Laboratory data

compound & method & isomer shift [mm/s] \\
\hline
Al2Te3 (against 125I/Cu, for Te, 78 K) & experiment & 0.46 \\
LaCoO3 (relative to Fe; low-spin Fe(III) line, 57Co-doped sample as source, for Fe, 300 K) & experiment & 0.23 \\
EuSO4 (Pnma, BaSO4 type, against Eu2O3, 153Eu 97 keV, for Eu, 4.2 K) & experiment & 15 \\
Te (dilute Au impurity in host (197Pt-doped), relative to Au metal, for Au, 4.2 K) & experiment & 1.9 \\
Fe0.804Mn0.196 (polycrystal, γ, relative to α-Fe at 298 K, for Fe, 298 K) & experiment & -0.09 \\
Rb2RuCl5(NO) (relative to Ru metal, for Ru, 4.2 K) & experiment & -0.37 \\
Zn0.45Fe2.55O4 (powder, spinel, relative to alpha-Fe at room temperature, octahedral B site, magnetic component, for Fe, 298 K) & experiment & 0.52 \\
Pd (dilute 197Au impurity in the host lattice, against metallic gold, for Au) & experiment & 2.4 \\
TeCl2 (relative to I-125 in Cu source, for Te) & experiment & 0.5 \\
Fe (γ (fcc), relative to bulk alpha-iron, for Fe) & experiment & -0.08 \\
Fe7S8 (monoclinic pyrrhotite, six-peak spectrum 2, relative to metallic iron, for Fe, 77 K) & experiment & 0.79 \\
ZnFeF5(H2O)2 (Fe3+ site, relative to metallic iron at RT, for Fe, 76 K) & experiment & 0.529 \\
Fe3C (cementite, relative to alpha-Fe, for Fe) & experiment & 0.19 \\
Fe2(Fe(CN)6) (high-spin Fe2+ site, relative to Fe metal, for Fe, 77 K) & experiment & 1.42 \\
Eu2Se3 (against Eu2O3, for Eu, 298 K) & experiment & 0.06 \\
EuI2 (151Eu, Eu2+, against Eu2O3, for Eu, 298 K) & experiment & -14.04 \\
SrFeO3 (relative to alpha-Fe, for Fe) & experiment & 0.01 \\
Ca3Fe2(SiO4)3 (Ia-3d, andradite (garnet), relative to Fe foil; octahedral Fe3+ site, for Fe, 77 K) & experiment & 0.5 \\
FeOOH (δ, against Fe metal; large crystals, for Fe, 295 K) & experiment & 0.35 \\
Ba0.2La0.8CoO3 (relative to Fe; low-spin Fe(III) line, 57Co-doped sample as source, for Fe, 300 K) & experiment & 0.31 \\
K4Ru(CN)5(NO2) (relative to Ru metal at 4.2 K, for Ru, 4.2 K) & experiment & -0.37 \\
CuI (129I, relative to ZnTe, for I) & experiment & -0.41 \\
Fe3(P2O7)2 (powder, against alpha-Fe; Fe2+ site, for Fe, 295 K) & experiment & 1.2 \\
RbFeBr3 (relative to iron foil at 296 K, for Fe, 296 K) & experiment & 1.04 \\
Fe0.746Mn0.254 (polycrystal, γ, relative to α-Fe at 298 K, for Fe, 298 K) & experiment & -0.09 \\
FeN0.105 (Fm-3m, austenite, vs alpha-Fe at room temperature; Fe with one nearest N and N in second shell (ordered-model fit), for Fe) & experiment & 0.1 \\
Ca2.5Th0.5Zr2Fe3O12 (garnet, relative to alpha-Fe, tetrahedral site T1, for Fe, 298 K) & experiment & 0.248 \\
Fe0.887Al0.113OOH (Pnma, powder, goethite, centre shift, relative to Rh; sample has ca. 2% hematite, for Fe, 400 K) & experiment & 0.185 \\
Ca3Fe2(SiO4)3 (andradite, against alpha-Fe, octahedral site, for Fe, 298 K) & experiment & 0.38 \\
Sn3O(OH)2SO4 (relative to alpha-Sn, for Sn) & experiment & 0.57 \\
Fe3O4 (Fd-3m, magnetite, tetrahedral site, relative to alpha-Fe at 300 K, for Fe, 300 K) & experiment & 0.26 \\
Fe2Si2O6 (ferrosilite, Fe2+ at M1 site, relative to metallic iron, for Fe, 298 K) & experiment & 1.17 \\